Experiments find that Pr has a melting point of 927 °C.

Experiment gives TmI3 (hexagonal) a melting point of 1021 °C.

Experiments find that Ir3Ti (Pm-3m, L1_2) has a melting point of 2115 °C.

Experiments find that MnB2 has a melting point of 1968 °C.

Experiment gives ZnO (hexagonal 6 mm) a melting point of 1975 °C.

Experiment gives KOH (β, NaCl type) a melting point of 400 °C.

Experiment gives O3 (solid) a melting point of -193 °C.

Experiment gives MoOCl4 a melting point of 104 °C.

Experiments find that Mg2SiO4 (ceramic, sintered, bulk density 2.8 g/cm3) has a melting point of 1885 °C.

Experiments find that Fe2B (incongruent) has a melting point of 1410 °C.

Experiments find that TiO2 (P42/mnm, rutile, under O2 pressure) has a melting point of 1892 °C.

Experiments find that TiC has a melting point of 3067 °C.

Experiments find that UN (under 2.9 atm N2) has a melting point of 2850 °C.

Experiment gives Na2CO3(H2O)10 (rapidly loses water of crystallization) a melting point of 33 °C.

Experiment gives Be (P63/mmc, hcp) a melting point of 1278 °C.

Experiment gives Dy2O3 (approximate) a melting point of 2385 °C.